Measured properties

| formula | density [g/cm³], experimental |
|---|---|
| (NH4)2S2O8 (288 to 298 K) | 1.98 |
| Be (hcp, 293 K) | 1.848 |
| XeO3 (solid, orthorhombic) | 4.6 |
| GdF3 | 7.05 |
| SrCdSiS4 (orthorhombic, calculated from X-ray cell) | 3.559 |
| Cu9S5 (digenite) | 5.603 |
| CdAl2S4 (I-4, defect chalcopyrite, 298 K) | 3.04 |
| Mn3Al2Si3O12 (spessartite) | 4.15 |
| NaSbTe2 (cubic, X-ray density, metastable, quenched) | 5.24 |
| S (orthorhombic, given as specific gravity) | 2 |
| PuC | 13.5 |
| NdGaO3 (orthorhombic) | 7.57 |
| Zr (298 K) | 6.47 |
| Nd (α) | 7.003 |
| LiAlSi2O6 (β-spodumene (keatite structure)) | 2.365 |
| Co (Fm-3m, fcc, 298 K) | 8.793 |
| Al2Te3 (300 K) | 4.5 |
| Nd2Pb4Se7 (cubic) | 7.98 |
| Ce2O2S (hexagonal) | 5.99 |
| Ni(H2PO2)2(H2O)6 (293 K) | 1.82 |
| Er (P63/mmc, hcp, 293 K) | 9.044 |
| SiO2 (β-cristobalite) | 2.24 |
| SrGa2As2 (monoclinic, 200 K) | 5.175 |
| Al2O3 (FP alumina fibre) | 3.95 |